Measured properties

As measured, Pt (film, evaporated on cleaved Si in ultrahigh vacuum) is found to have a work function of 5.3 eV.
As measured, Rh (polycrystal, Richardson plot value, fitted with A) is found to have a work function of 4.8 eV.